Researchers measured SiC (ceramic, hot-pressed, 1 wt% BeO additive, 2% porosity, 298 K) and found that its thermal conductivity is 270 W/(m K). When AlN (ceramic, commercial substrate, reducing sintering) is measured, the thermal conductivity is 160 W/(m K). Researchers measured Zn (hcp, 692.5 K) and found that its thermal conductivity is 96 W/(m K). Researchers measured Fe (industrial purity) and found that its thermal conductivity is 67 W/(m K). When ThO2 (single crystal or low-porosity sintered, 373 K) is measured, the thermal conductivity is 10.5 W/(m K). Researchers measured TlBr (300 K) and found that its thermal conductivity is 0.53 W/(m K). When Pt0.44Rh0.56 (600 K) is measured, the thermal conductivity is 59 W/(m K). When Se (along c, 100 K) is measured, the thermal conductivity is 8 W/(m K). When Pd (fcc) is measured, the thermal conductivity is 75.36 W/(m K). When Al2O3 (ceramic, approximate) is measured, the thermal conductivity is 28 W/(m K). Researchers measured Cu (99%+ purity, 293 K) and found that its thermal conductivity is 385 W/(m K). Researchers measured Al2SiO5 (kyanite, along c, 298 K) and found that its thermal conductivity is 17.3 W/(m K). When Al2O3 (ceramic, 99.5% pure) is measured, the thermal conductivity is 33.6 W/(m K). When Tm (in the basal plane, 80 K) is measured, the thermal conductivity is 10.5 W/(m K). When Bi2S3 (Pnma, polycrystal, orthorhombic, lattice part, doped with 0.5 wt% SnCl4, contains nanoscale pores, 298 K) is measured, the thermal conductivity is 0.88 W/(m K). When Al2O3 (ceramic, nominal 99.9% Al2O3, typical value, 1073 K) is measured, the thermal conductivity is 6.3 W/(m K). When Co3B is measured, the thermal conductivity is 17 W/(m K). Researchers measured Nb3B2 (300 K) and found that its thermal conductivity is 12 W/(m K). When La2(Zr0.7Ce0.3)2O7 (ceramic, solid-state synthesised sample, 973 K) is measured, the thermal conductivity is 0.91 W/(m K). When Au (373 K) is measured, the thermal conductivity is 298 W/(m K). When TlSbTe2 (α-NaFeO2 type, lattice part) is measured, the thermal conductivity is 0.6 W/(m K). When SiC (ceramic, Be impurity) is measured, the thermal conductivity is 270 W/(m K). When Fe is measured, the thermal conductivity is 72.4 W/(m K). Researchers measured Y3Al5O12 (garnet, 300 K) and found that its thermal conductivity is 10.3 W/(m K).